Experimental results

Measurements on Al (Fm-3m, fcc) yield a Debye temperature of 394 K.

By experiment, one obtains for Ta (low-temperature limit, normal state, calorimetric) a Debye temperature of 231 K.

By experiment, one obtains for Mg (from heat capacity near half the Debye temperature, calorimetric) a Debye temperature of 330 K.

Measurements on Y2.9Ce0.1Fe5O12 (Fe at octahedral 16a site only) yield a Debye temperature of 353 K.

By experiment, one obtains for KI (from room-temperature elastic constants, elastic, 298 K) a Debye temperature of 132 K.

Measurements on VO1.995 (from heat capacity at 50-100 K, calorimetric) yield a Debye temperature of 840 K.

By experiment, one obtains for InSb (cubic) a Debye temperature of 202 K.

Measurements on KF (Fm-3m, rocksalt, low-temperature limit, calorimetric) yield a Debye temperature of 333 K.

By experiment, one obtains for PdH0.70 (approximate, virtually equal to pure Pd, calorimetric, 1.2 to 4.2 K) a Debye temperature of 275 K.

Measurements on V3Ga (0 K value, argon-quenched from 1250 °C, calorimetric) yield a Debye temperature of 310 K.

By experiment, one obtains for Ag (elastic) a Debye temperature of 214 K.

By experiment, one obtains for Cu (calorimetric) a Debye temperature of 348 K.

By experiment, one obtains for Au (low-temperature value) a Debye temperature of 165 K.

Measurements on Nd0.1Co4Sb12 (skutterudite, nominal composition, measured void occupancy 3.2%, diffraction) yield a Debye temperature of 267 K.

Measurements on MgO (elastic, 800 K) yield a Debye temperature of 902 K.

By experiment, one obtains for Bi (rhombohedral) a Debye temperature of 119 K.